As measured, AgSbTe2 (actual composition may be Ag19Sb29Te52) is found to have a melting point of 830 K.

As measured, AlSb (F-43m, sphalerite, congruent) is found to have a melting point of 1338 K.